Laboratory data

| composition | band gap [eV], experimental |
|---|---|
| CuAlGeSe4 (tetragonal) | 2.3 |
| AlSb (extrapolated to 0 K from temperature-dependence fit, 0 K) | 1.7 |
| GaAs (zincblende, direct) | 1.4 |
| SnO2 (P42/mnm, rutile, 0 K) | 3.7 |
| Ga0.5In0.5P (film, n-type compensated epitaxial film, approximate) | 2.0 |
| Al0.48In0.52As (direct, at Gamma, 300 K) | 1.4 |
| C (Fd-3m, diamond) | 5.5 |
| InP (direct, extrapolated to 0 K (Varshni fit), 0 K) | 1.4 |
| NiO (most typical of reported values) | 3.6 |
| CdS (F-43m, zincblende, 4 K) | 2.5 |
| Tl2Ge2Se5 | 2.0 |
| NaCl (at zone centre, hydrogenic extrapolation of exciton lines, exciton series limit, 10 K) | 8.8 |
| CuI (γ, cubic) | 3.1 |
| Ca5Ga2Sb6 (orthorhombic) | 0.4 |
| InP (F-43m, sphalerite, direct, 298 K) | 1.3 |
| SrS | 4.3 |
| Ga0.71In0.29As0.39P0.61 (film, undoped barrier layer) | 1.8 |
| Bi4Ti3O12 (electrospun nanofibres) | 3.0 |
| InPO4 | 3.8 |
| SiC (3C, 300 K) | 2.4 |
| ZnS (F-43m, zincblende) | 3.8 |
| K2Sn2S8 | 2.2 |
| Cu2O (film, direct, electrodeposited) | 2.1 |
| InAs (F-43m, zincblende, direct, 300 K) | 0.3 |
| PbTe (0 K) | 0.2 |
| Ga2Sn2S5 (orthorhombic) | 2.0 |
| GaN (direct, 0 K) | 3.5 |
| AgInSe2 (I-42d, chalcopyrite) | 1.2 |
| AlP (at 0 or 4 K, 4 K) | 2.5 |
| GaAs (F-43m, zincblende, direct, 300 K) | 1.4 |
| MnO2 (β) | 0.3 |
| In0.7Ga0.3As0.64P0.36 (300 K) | 0.9 |